Na (Im-3m, bcc) by measurement -> melting point 96 °C
NbF5 by measurement -> melting point 76 °C